Task: give the experimental result for CdBr2 (hexagonal, 298 K).
Answer: formation enthalpy -316.2 kJ/mol

Q: What formation enthalpy has been measured for FeF2 (298 K)?
A: -711.3 kJ/mol.